The conduction band of cuprous ferrite (CuFeO2) lies around 1.5 eV above its valence band.

The band gap in GeFe2O4 amounts to 2.3 eV.